Measured properties

| compound | Knoop hardness [GPa], measured |
|---|---|
| Al2O3 (film) | 25 |
| SiO2 (amorphous, fused quartz) | 6.43 |
| SiO2 (amorphous, optical fibre) | 8 |
| VC (Fm-3m, (001) face, rocksalt, along [110], 623 K) | 10.78 |
| ZrC (500 g load, approximate value) | 13 |
| C (Fd-3m, (100) face, diamond) | 103 |
| WC | 21.5 |
| Si3N4 (polycrystal, vapour-grown, crystalline, 100 g load) | 25.2 |
| SiC (ceramic, 40 N load) | 18.6 |
| ZrO2 (1 kg load) | 16 |
| SiC (ceramic, 3 N load) | 28 |
| Al2O3 (298 K) | 19.7 |
| SiC (ceramic, hot pressed 2100 C with 1.25 wt% AlN additive, mostly 6H) | 20.3 |
| Si (surface given oxidising treatment, oxide film present) | 10.8 |
| SiC | 28.8 |
| B4C (ceramic, hot pressed, typical value) | 28.4 |